Values from experiment

As2O3 (at 671 nm, cubic (arsenolite)) by measurement -> refractive index 1.748
ZnO (P63mc, at 600 nm, wurtzite, along c) by measurement -> refractive index 2.01
CaMgFe(PO4)2(OH)(H2O)4 (Pbca, at 589 nm, segelerite, greatest principal value) by measurement -> refractive index 1.65
Ca5(PO4)3Cl (at 589 nm, chlorapatite, mean of the principal indices, flux-grown acicular crystals) by measurement -> refractive index 1.6672
C (diamond, mid-infrared) by measurement -> refractive index 2.3
GaAs (300 K) by measurement -> refractive index 3.7
Ge (at 3800 nm) by measurement -> refractive index 4.026
KAl3Si3O10(OH)2 (at 589.3 nm, muscovite, typical value, varies between samples, middle principal value) by measurement -> refractive index 1.5936
CdHg(SCN)4 (at 706.5 nm, along c, 293 K) by measurement -> refractive index 1.7439
NaF (at 589 nm, villiaumite) by measurement -> refractive index 1.328
GaSe (at 3000 nm, in the basal plane) by measurement -> refractive index 2.85
HgO (at 589 nm, middle principal value) by measurement -> refractive index 2.5